Values from experiment

- Ag: plasma energy (measured) 9 eV